Laboratory data

compound, source, melting point [°C]
Yb, experimental, 816
"WC (P-6m2, hexagonal Bh type, incongruent, peritectic to melt and C)", experimental, 2776
H2S2O7, experimental, 36.01
RhF5, experimental, 95